Laboratory data

In the laboratory, PbO (298 K) shows a heat capacity of 45.77 J/(mol K). In the laboratory, Mo3Si (298 K) shows a heat capacity of 93 J/(mol K). According to lab measurements, Ir (listed as c_v, 293 K) has a heat capacity of 25.8 J/(mol K). In the laboratory, Y (273 K) shows a heat capacity of 26.1 J/(mol K). According to lab measurements, PdS2 (298.15 K) has a heat capacity of 65.9 J/(mol K). In the laboratory, C (P63/mmc, graphite, 298 K) shows a heat capacity of 8.527 J/(mol K). In the laboratory, ErCl3 (298.15 K) shows a heat capacity of 98.1 J/(mol K). In the laboratory, Fe2O3 (hematite, 273 K) shows a heat capacity of 97.5 J/(mol K). In the laboratory, Rb (listed as c_v, 293 K) shows a heat capacity of 29.7 J/(mol K). In the laboratory, CeBr3 (P63/m, 298.15 K) shows a heat capacity of 100.83 J/(mol K). According to lab measurements, Ca6Si6O17(OH)2 (298 K) has a heat capacity of 548.3 J/(mol K). In the laboratory, PbO2 (298.15 K) shows a heat capacity of 64.43 J/(mol K). In the laboratory, Mg (mean over 0-100 C, 273 to 373 K) shows a heat capacity of 25.03 J/(mol K). In the laboratory, Sn (mean over 0-100 C, 273 to 373 K) shows a heat capacity of 26.8 J/(mol K). According to lab measurements, Tb (P63/mmc, α, hcp, 298 K) has a heat capacity of 28.4 J/(mol K). In the laboratory, Be (300 K) shows a heat capacity of 16.52 J/(mol K).